formula	optical gap (measured) [eV]
SnO2 (film, spin coated, annealed at 570 C, Tauc plot)	3.4